Laboratory data

compound & method & work function [eV] \\
\hline
LaB6 (Pm-3m) & experiment & 2.6 \\
Tl & experiment & 4 \\
ZnO ((10-10) face, in UHV) & experiment & 4.6 \\
TaSi2 (approximate, effective thermionic, 1180 to 1600 K) & experiment & 4.7 \\
Sr (approximate value) & experiment & 2.7 \\
Ba (polycrystal, not well substantiated) & experiment & 2.7 \\
Sr (zero-temperature intercept of linear fit in T) & experiment & 2.3 \\
Au (approximate value) & experiment & 5.4 \\
ThC2 & experiment & 3.2 \\
Eu (Im-3m, A2 (bcc)) & experiment & 2.5 \\
In (I4/mmm, tetragonal, In type) & experiment & 4.1 \\
Cu ((100) face) & experiment & 4.8 \\
Cu ((111) face, fcc) & experiment & 4.9 \\
LaB6 (thermionic emitter, approximate) & experiment & 2.7 \\
Cu ((112) face, fcc) & experiment & 4.5 \\
W (polycrystal, average over surfaces, approximate) & experiment & 4.5 \\